{"formula": "MnOOH (α, groutite)", "source": "measured", "unit cell": "a = 4.58 Å, b = 10.76 Å, c = 2.89 Å"}
{"formula": "HgTl2SnS4 (tetragonal)", "source": "measured", "unit cell": "a = 7.86 Å"}
{"formula": "Sr2ZnSn2OS6 (tetragonal)", "source": "measured", "unit cell": "a = 9.66 Å, c = 6.33 Å"}
{"formula": "PbZr0.48Ti0.52O3 (film, tetragonal perovskite, polycrystalline film on Pt(111), annealed at 650 C, possible minor pyrochlore phase)", "source": "measured", "unit cell": "a = 4.03 Å, c = 4.15 Å"}
{"formula": "Pb4FeSb6S14 (jamesonite, monoclinic, short axis is a, 298 K)", "source": "measured", "unit cell": "a = 4.03 Å, b = 19.08 Å, c = 15.71 Å"}
{"formula": "Hf2Al (I4/mcm, CuAl2 type)", "source": "measured", "unit cell": "a = 6.79 Å, c = 5.38 Å"}
{"formula": "Al2O3 (R-3c, sapphire, 298 K)", "source": "measured", "unit cell": "a = 4.76 Å, c = 12.99 Å"}
{"formula": "Ca9.3K0.7(PO4)6Cl1.3 (P63/m, powder, apatite)", "source": "measured", "unit cell": "a = 9.58 Å, c = 6.85 Å"}
{"formula": "Ca2SiO4 (γ)", "source": "measured", "unit cell": "a = 5.07 Å, b = 11.2 Å, c = 6.73 Å"}
{"formula": "Mg3La (Fm-3m, BiF3 type)", "source": "measured", "unit cell": "a = 7.49 Å"}
{"formula": "SiP2 (SiP2(r'), related to GeAs2 type, cell with doubled b axis)", "source": "measured", "unit cell": "a = 13.64 Å, b = 20.06 Å, c = 3.51 Å"}
{"formula": "AlN (P63mc, film, wurtzite, as-grown sputtered 1.5 um film on sapphire, strained)", "source": "measured", "unit cell": "c = 4.98 Å"}
{"formula": "H2O2 (P41212, tetragonal)", "source": "measured", "unit cell": "a = 4.06 Å, c = 8 Å"}
{"formula": "NbC (Fm-3m, NaCl type)", "source": "measured", "unit cell": "a = 4.48 Å"}
{"formula": "LiMgSb (F-43m, MgAgAs type)", "source": "measured", "unit cell": "a = 6.62 Å"}
{"formula": "Cu0.40Li2.60N (hexagonal)", "source": "measured", "unit cell": "a = 3.68 Å, c = 3.77 Å"}